- Nd3Ni13B2: magnetic order (measured) ferromagnetic
- BiFeO3 (distorted perovskite, long-period cycloid): magnetic order (measured) antiferromagnetic
- GdScGe (I4/mmm, CeScSi type): magnetic order (measured) ferromagnetic
- TbFe4As12 (Im-3, filled skutterudite): magnetic order (measured) ferromagnetic
- (GaSb)0.5Mn0.5 (tetragonal, high-pressure synthesised phase): magnetic order (measured) ferromagnetic
- Ba2FeMoO6 (Fm-3m, polycrystal, double perovskite): magnetic order (measured) ferrimagnetic
- MnCl2 (anhydrous): magnetic order (measured) antiferromagnetic
- NdMnO3 (with weak parasitic ferromagnetism): magnetic order (measured) antiferromagnetic